Measured properties

composition & method & unit cell \\
\hline
Pr (α, La type, 298 K) & experiment & a = 3.67 Å, c = 11.84 Å \\
Na2SO4(H2O)10 & experiment & a = 11.52 Å, b = 10.37 Å, c = 12.84 Å \\
Na2CrO4 (orthorhombic) & experiment & b = 9.25 Å \\
UO3(H2O)2 (orthorhombic alteration product of ianthinite) & experiment & a = 7.17 Å, b = 11.46 Å, c = 15.2 Å \\
VO(HPO4)(H2O)2 (α) & experiment & a = 7.61 Å, b = 7.43 Å, c = 9.48 Å \\
Si2N2O (sinoite) & experiment & b = 8.84 Å, c = 4.83 Å \\
XePtF11 (Pmnb setting) & experiment & a = 8.16 Å, b = 16.81 Å, c = 5.73 Å \\
Co (hex) & experiment & a = 2.51 Å \\
BaSnS3 (orthorhombic, high-pressure form, quenched from high-pressure synthesis) & experiment & a = 8.53 Å, b = 14.52 Å, c = 3.93 Å \\
Pr11Hg45 (F-43m, Sm11Cd45 type) & experiment & a = 21.79 Å \\
CsFeF3 (powder, hexagonal, 298 K) & experiment & a = 6.16 Å, c = 14.88 Å \\
TiAl (P4/mmm, tetragonal P4/mmm, phase in multiphase Dy-doped Ti-Al alloy) & experiment & a = 2.83 Å, c = 4.07 Å \\
Ca2Co2O5 (orthorhombic, oxygen-vacancy-ordered perovskite) & experiment & a = 11.12 Å, b = 10.74 Å, c = 7.48 Å \\
Ni3P (powder) & experiment & a = 8.95 Å, c = 4.39 Å \\
Fe4(OH)8Cl (R-3m, powder, green rust GR1, interlayer water omitted from formula) & experiment & a = 3.19 Å, c = 23.85 Å \\
Pb10(AsO4)6Cl2 (apatite, monoclinic, unique axis c) & experiment & a = 10.19 Å, b = 20.37 Å, c = 7.46 Å \\